Laboratory data

## Ni74Fe10Co16 (298 K)
Experimental results
resistivity: 23 μΩ cm

## Au (bulk, 300 K)
Experimental results
resistivity: 2.2 μΩ cm

## Ce (ideal, residual resistivity subtracted, 295 K)
Experimental results
resistivity: 81 μΩ cm

## Cu (printed as electrical conductivity, 293 K)
Experimental results
resistivity: 1.72 μΩ cm

## K (Im-3m, bcc, ideal resistivity, impurity part subtracted, 273.15 K)
Experimental results
resistivity: 6.3 μΩ cm

## Co2Si (lowest of listed values)
Experimental results
resistivity: 66.2 μΩ cm

## Ag (ideal pure strain-free limit, residual resistivity subtracted, 273 K)
Experimental results
resistivity: 1.52 μΩ cm

## Mn4N (film, 10 nm epitaxial film on SrTiO3, in the basal plane)
Experimental results
resistivity: 178 μΩ cm

## Pt0.851Ni0.149
Experimental results
resistivity: 23.6 μΩ cm

## Pr (polycrystal, 1123 K)
Experimental results
resistivity: 134 μΩ cm

## Pt (commercially pure, 293 K)
Experimental results
resistivity: 10.58 μΩ cm

## Ce (γ, cubic, 298 K)
Experimental results
resistivity: 74.4 μΩ cm

## NbSi2 (argon-arc melted, 1073 K)
Experimental results
resistivity: 94 μΩ cm

## Tm (polycrystal, 273.2 K)
Experimental results
resistivity: 67 μΩ cm

## ErP (film, epitaxial film, 298 K)
Experimental results
resistivity: 150 μΩ cm

## Ho (P63/mmc, α, hcp (A3), along c, 298 K)
Experimental results
resistivity: 60.5 μΩ cm

## NiTi (martensite)
Experimental results
resistivity: 76 μΩ cm

## Pd0.5Ag0.5
Experimental results
resistivity: 32 μΩ cm

## Ag0.855Cd0.145 (formula converted from nominal weight percent)
Experimental results
resistivity: 4.93 μΩ cm

## CoSi2 (film, approximate value, epitaxial single-crystal film on Si)
Experimental results
resistivity: 10 μΩ cm

## Mn (ideal, residual resistivity subtracted, 80 K)
Experimental results
resistivity: 121 μΩ cm

## YB4 (high-purity, along [100], 300 K)
Experimental results
resistivity: 26.2 μΩ cm

## Cu (annealed copper standard, 100% IACS, 293 K)
Experimental results
resistivity: 1.7241 μΩ cm

## AuAl2
Experimental results
resistivity: 8 μΩ cm